SiO2 (amorphous, film, reactively sputtered film) by measurement -> breakdown field 1.5 MV/cm
Si3N4 by measurement -> breakdown field 0.18 MV/cm
AlN (ceramic, hot isostatically pressed) by measurement -> breakdown field 0.3 MV/cm
GaAs (approximate, 298 K) by measurement -> breakdown field 0.4 MV/cm
SiO2 (amorphous, film, intrinsic breakdown, ordinary thickness, approximate) by measurement -> breakdown field 10 MV/cm
RbI (at 1060 nm, optical breakdown, 30 ps Nd:YAG laser pulses) by measurement -> breakdown field 3.4 MV/cm
Gd2O3 (film, polycrystalline film deposited at 100 C on GaN) by measurement -> breakdown field 3 MV/cm
SiO2 (amorphous, film, approximate, thermally grown gate oxide) by measurement -> breakdown field 13 MV/cm
Ta2O5 (film, anodic oxide) by measurement -> breakdown field 6 MV/cm
SiC (4H, approximate) by measurement -> breakdown field 2.2 MV/cm
CdS by measurement -> breakdown field 1.8 MV/cm
Ta2O5 (film, anodic 2200 A film, evaporated Cu counterelectrode, onset of current increase) by measurement -> breakdown field 3.6 MV/cm
GaAs (1e+17 carriers per cm³, n-type, donor doping 1e17 cm-3, 300 K) by measurement -> breakdown field 0.6 MV/cm
SiO2 (amorphous, film, thermal oxide on rough as-grown 3C-SiC, lowered by surface roughness) by measurement -> breakdown field 3.3 MV/cm
Si (approximate critical field) by measurement -> breakdown field 0.2 MV/cm
MgO (film, at 5 mA/cm2, low-temperature MBE film on n-GaN) by measurement -> breakdown field 1 MV/cm
Al2O3 (film, grown by anodic oxidation) by measurement -> breakdown field 4 MV/cm
GaN (wurtzite) by measurement -> breakdown field 3.5 MV/cm
SiC (P63mc, 6H, along c, 298 K) by measurement -> breakdown field 3.2 MV/cm
SiC (P63mc, 6H, approximate) by measurement -> breakdown field 3 MV/cm
Ta2O5 (film, 16 nm ECR-PECVD film on p-Si, as-deposited, physical breakdown) by measurement -> breakdown field 4.3 MV/cm
SiC (4H, n-type, doping 1e17 cm-3) by measurement -> breakdown field 3.3 MV/cm
Si3N4 (amorphous, film, plasma-deposited, nominal composition) by measurement -> breakdown field 5 MV/cm
Si3N4 (amorphous, film, CVD from SiCl4 and NH3) by measurement -> breakdown field 8 MV/cm